Values from experiment

- Na(Li1.5Al1.5)Al6(Si6O18)(BO3)3(OH)4 (elbaite, pink natural crystal, 0.64 wt% iron oxides): microindentation hardness (measured) 1294 kgf/mm²
- ZrC (ceramic, as sintered, 12.6% porosity, 1.14 wt% free carbon): microindentation hardness (measured) 1900 kgf/mm²
- W: microindentation hardness (measured) 350 kgf/mm²
- HfC (NaCl type, 50-200 g load): microindentation hardness (measured) 2900 kgf/mm²
- Nb3B2 (tetragonal): microindentation hardness (measured) 2290 kgf/mm²
- Sn (I41/amd, polycrystal, β (white tin), annealed Straits tin (commercial purity)): microindentation hardness (measured) 7.2 kgf/mm²
- W2C (50-200 g load): microindentation hardness (measured) 1450 kgf/mm²
- NbB (rhombic): microindentation hardness (measured) 2195 kgf/mm²
- Cr3C2: microindentation hardness (measured) 2280 kgf/mm²
- TiN (Fm-3m, B1): microindentation hardness (measured) 2000 kgf/mm²
- ZrGe2: microindentation hardness (measured) 680 kgf/mm²
- TiB2 (30 g load): microindentation hardness (measured) 3370 kgf/mm²
- Sn (film, electrodeposited, fine-grained): microindentation hardness (measured) 10 kgf/mm²
- InSb0.9Te0.1 (F-43m, polycrystal, zincblende): microindentation hardness (measured) 229 kgf/mm²
- AlSb (zinc blende, 20 g load): microindentation hardness (measured) 400 kgf/mm²
- VC (face-centred cubic): microindentation hardness (measured) 2800 kgf/mm²